Measured properties

Y0.15Mo0.05Er0.05Bi0.75O1.575 (Fm-3m, ceramic, δ (face-centred cubic), 298 K) | lab-measured | unit cell a = 5.521 Å
PuNiGa4 (YNiAl4 type) | lab-measured | unit cell a = 4.121 Å, b = 15.477 Å, c = 6.491 Å